Laboratory data

Li0.5Ga0.5Cr2S4 by measurement -> Néel temperature 14 K
V2O3 (first-order, coincides with metal-insulator and monoclinic-rhombohedral transition) by measurement -> Néel temperature 150 K
Ba(Fe0.98Co0.02)2As2 by measurement -> Néel temperature 96 K
Dy2O2Bi (I4/mmm, film, ThCr2Si2 type, approximate, Dy2O2 slab ordering, epitaxial on CaF2, probable incidental F substitution) by measurement -> Néel temperature 7 K
Mn3Sn by measurement -> Néel temperature 420 K
La2CuO4 (Cmce, orthorhombic Bmab, maximum value, at zero excess oxygen) by measurement -> Néel temperature 328 K
UAuCu4 (F-43m, polycrystal, AuBe5 type, approximate) by measurement -> Néel temperature 30 K
Cr1.2Al0.8O3 by measurement -> Néel temperature 188 K